Measured properties

Al2O3(H2O)3 (P21/c, gibbsite, 298 K) by measurement -> standard entropy 140.21 J/(mol K)
PbS (cubic, 298 K) by measurement -> standard entropy 91.3 J/(mol K)
Bi (R-3m, A7, 298 K) by measurement -> standard entropy 56.76 J/(mol K)
CdBr2 (298 K) by measurement -> standard entropy 134 J/(mol K)
P4O10 (298 K) by measurement -> standard entropy 240.32 J/(mol K)
Cu8GeS6 (α, 298 K) by measurement -> standard entropy 536.3 J/(mol K)
CaBr2 by measurement -> standard entropy 130 J/(mol K)
Sr (α, cubic) by measurement -> standard entropy 53 J/(mol K)
Ga (298 K) by measurement -> standard entropy 41.09 J/(mol K)
MgBr2 (hexagonal, 298 K) by measurement -> standard entropy 117.2 J/(mol K)
Cr (Im-3m, bcc, 298 K) by measurement -> standard entropy 23.9 J/(mol K)
Tb(OH)3 (298 K) by measurement -> standard entropy 128.4 J/(mol K)